- Cu6SnMoS8 (at 589 nm, hemusite): reflectance (measured) 24 %
- Ni (at 193 nm): reflectance (measured) 34 %